Measured properties

| compound | Young's modulus [GPa], measured |
|---|---|
| Si3N4 (ceramic, pressureless sintered, 0.01% open porosity) | 300 |
| Fe (Im-3m, bcc, ingot iron, along [100], 298 K) | 131 |
| Sc | 80.9 |
| MgAl2O4 (spinel) | 293.3 |
| Cr (Im-3m, polycrystal, bcc, recrystallized, swaged, arc cast electrolytic chromium, 1073 K) | 255 |
| Er | 73.29 |
| AlSb (F-43m, zincblende, along [111]) | 99.1 |
| Ti (indentation modulus on pyramidal plane) | 124 |
| Al2O3 (polycrystal, α, continuous fibre, >99% pure, nominal) | 385 |
| Ti0.61Nb0.39 (300 K) | 82 |
| Al2O3 (ceramic, 99.8% purity, 3.92 g/cm3, grain size 6 um) | 370 |
| Cu57Zr43 (amorphous, 293 K) | 74.5 |